Sn (for Ag, in the basal plane, 408 to 498 K) was studied experimentally, and its activation energy of diffusion equals 18.4 kcal/mol.
Pr (polycrystal, β, for Ag) was studied experimentally, and its activation energy of diffusion equals 21.5 kcal/mol.
Nb0.6Ti0.4 (interdiffusion, from smoothed plot against composition, for Nb, 1273 to 1863 K) was studied experimentally, and its activation energy of diffusion equals 57 kcal/mol.
TiN (Fm-3m, polycrystal, rock-salt, chemical diffusion, for N, 1623 to 1973 K) was studied experimentally, and its activation energy of diffusion equals 90 kcal/mol.
As measured, Ni (Fm-3m, fcc, 0.2-0.9 at.% Ti, for Ti, 1373 to 1553 K) is found to have an activation energy of diffusion of 61.4 kcal/mol.
As measured, Co (polycrystal, from 1133 K up to Tc, for Mn) is found to have an activation energy of diffusion of 55.5 kcal/mol.
As measured, Fe (fcc, interstitial, for H) is found to have an activation energy of diffusion of 10 kcal/mol.
As measured, UO2 (polycrystal, for Y, 1423 to 1723 K) is found to have an activation energy of diffusion of 46.4 kcal/mol.
As measured, Zr0.85Ca0.15O1.85 (for O) is found to have an activation energy of diffusion of 28 kcal/mol.
TiN (for N, 1273 to 1723 K) was studied experimentally, and its activation energy of diffusion equals 52 kcal/mol.
As measured, Li (Im-3m, bcc, for Li, 333 to 443 K) is found to have an activation energy of diffusion of 12.6 kcal/mol.
Li (normal isotopic composition, for Au, 318 to 423 K) was studied experimentally, and its activation energy of diffusion equals 10.99 kcal/mol.